Laboratory data

- Ca3Si2O7 (rankinite, incongruent): melting point (lab-measured) 1464 °C
- WC (incongruent): melting point (lab-measured) 2870 °C
- AgBr (bromyrite): melting point (lab-measured) 430 °C
- SbF3: melting point (lab-measured) 287 °C
- CoCl2 (in HCl atmosphere): melting point (lab-measured) 730 °C
- LiCl: melting point (lab-measured) 606.8 °C
- GaP (under 35 atm dissociation pressure): melting point (lab-measured) 1467 °C
- U3Ir (incongruent): melting point (lab-measured) 945 °C
- MnAl6: melting point (lab-measured) 710 °C
- CaBr2(H2O)6 (congruent): melting point (lab-measured) 34 °C
- FeSi: melting point (lab-measured) 1410 °C
- ZrCl4 (sublimes at 311 C): melting point (lab-measured) 438 °C